Measured properties

MgSiO3 (Pnma, bridgmanite, isothermal) by measurement -> bulk modulus 256 GPa
KCl by measurement -> bulk modulus 18.4 GPa
GdH3 (fcc metal sublattice, high-pressure phase, extrapolated to zero pressure, pressure derivative fixed at 4) by measurement -> bulk modulus 78 GPa
CaMgSi2O6 (diopside) by measurement -> bulk modulus 111.2 GPa
BaF2 by measurement -> bulk modulus 57 GPa
Ho2O3 (Ia-3, polycrystal, Mn2O3 type, isothermal, 298 K) by measurement -> bulk modulus 133.7 GPa
Fe3O4 (Fd-3m, powder, spinel, isothermal, 2nd-order Birch-Murnaghan fit, K'=4 fixed, 900 K) by measurement -> bulk modulus 151 GPa
Al4.54Si1.46O9.73 (Pbam, ceramic, mullite, 1.6% porosity) by measurement -> bulk modulus 169.5 GPa
BaSO4 (barite) by measurement -> bulk modulus 54.5 GPa
UO2 by measurement -> bulk modulus 212 GPa
MgSiO3 (orthorhombic perovskite, adiabatic, isotropic average, 298 K) by measurement -> bulk modulus 246.4 GPa
Mg3Al2Si3O12 (Ia-3d, pyrope, adiabatic, Voigt-Reuss-Hill average, 298 K) by measurement -> bulk modulus 176.6 GPa
Fe2SiO4 (olivine, 298 K) by measurement -> bulk modulus 122.3 GPa
CaO (polycrystal, adiabatic, 298 K) by measurement -> bulk modulus 105.9 GPa
MgSiO3 (majorite, adiabatic, 298 K) by measurement -> bulk modulus 160 GPa
SrTiO3 by measurement -> bulk modulus 174 GPa